Values from experiment

composition, source, heat capacity [J/(mol K)]
"Yb (Fm-3m, β, fcc, 298 K)", measured, 26.7
"Al (approximate, constant pressure)", measured, 24.6
(NH4)2SO4 (298 K), measured, 187.6
Ca3SiO5 (298 K), measured, 171.9
"Be2C (ceramic, 2-12 wt% impurities or additions, over 90% dense, 302 to 372 K)", measured, 41.97
Nd2Se3 (298.15 K), measured, 130.2
"Ge (Fd-3m, diamond)", measured, 23.93
"Cr2O3 (mean over range, 273 to 373 K)", measured, 114
Tb (298 K), measured, 28.99
Ca (298 K), measured, 26
SnF2 (298.15 K), measured, 72.4
"Al2SiO5 (kyanite, 298 K)", measured, 122
CuO (273 K), measured, 41.3
Pd (300 K), measured, 26
"Ti (α, 298 K)", measured, 26
Mn3Si (299.53 K), measured, 100.1
"Pd (mean over range, 273 to 373 K)", measured, 26.27
"Ru (P63/mmc, hcp, 293 K)", measured, 25
"SiC (F-43m, 3C)", measured, 25.6
"Be3N2 (cubic, 298 K)", measured, 64.36
B, measured, 11.55
"BeAl2O4 (Pnma, chrysoberyl, 323 K)", measured, 106
(CdSO4)3(H2O)8, measured, 640.1
Tb (293 K), measured, 29.27
UO2 (300 K), measured, 64.4
"Y3Al5O12 (Ia-3d, garnet)", measured, 371.79
Ta (300 K), measured, 25.5
"MnSiO3 (P-1, rhodonite, 298.15 K)", measured, 86.4
"Sn (I41/amd, white, mean over 0-100 C, 273 to 373 K)", measured, 27.3
"Se (mean over 0-100 C, 273 to 373 K)", measured, 26.1
"Dy (mean over 0-100 C, 273 to 373 K)", measured, 28.1
PbSiO3 (298 K), measured, 89.13